{"formula": "Ce (β, hexagonal sites)", "source": "experimental", "Néel temperature [K]": 13.7}